Reported measurements

Researchers measured Ni78.8Co0.3Mn19.7 (polycrystal, slowly cooled, ordered, 90 K) and found that its saturation magnetostriction is -0.5 10⁻⁶.

When Fe0.837Al0.163 (along [100], 77 K) is measured, the saturation magnetostriction is 85 10⁻⁶.

Researchers measured CoFe2O4 (typical value) and found that its saturation magnetostriction is -110 10⁻⁶.

When Ni (along [111]) is measured, the saturation magnetostriction is -29 10⁻⁶.

When Co0.5Fe0.5 (approximate composition, typical value, along [111]) is measured, the saturation magnetostriction is 37 10⁻⁶.

When Ni (longitudinal, at magnetic saturation, approximate, 298 K) is measured, the saturation magnetostriction is -35 10⁻⁶.

Researchers measured Ni0.44Fe0.56 (45 Ni : 55 Fe, taken as weight percent) and found that its saturation magnetostriction is 27 10⁻⁶.

When Fe0.925Si0.075 (along [100], 293 K) is measured, the saturation magnetostriction is 25 10⁻⁶.

When Ni0.720Fe0.280 (73 wt% Ni, annealed, along [100]) is measured, the saturation magnetostriction is 19 10⁻⁶.

Researchers measured Ni65Pd16Fe19 (polycrystal, 90 K) and found that its saturation magnetostriction is 0.7 10⁻⁶.

Researchers measured Fe75.9Ga24.1 (value is (3/2) lambda100, not lambda100, along [100], 298 K) and found that its saturation magnetostriction is 270 10⁻⁶.

Researchers measured Fe78Si13B9 (amorphous, melt-spun, as-quenched glass) and found that its saturation magnetostriction is 27 10⁻⁶.

When Fe0.81Ga0.19 (polycrystal, A2, directionally grown rod, 720 mm/h, along rod axis, medium <001> texture, 46.3 MPa compressive prestress) is measured, the saturation magnetostriction is 250 10⁻⁶.

Researchers measured Ni0.8Fe2.2O4 (spinel, along [100], 298 K) and found that its saturation magnetostriction is -36 10⁻⁶.

Researchers measured Fe0.844Cr0.156 (along [111], 298 K) and found that its saturation magnetostriction is -6 10⁻⁶.

Researchers measured Ni0.438Fe0.562 and found that its saturation magnetostriction is 27 10⁻⁶.